- TbBi: Néel temperature (experimental) 17 K
- UPd2Al3 (hexagonal): Néel temperature (experimental) 14.5 K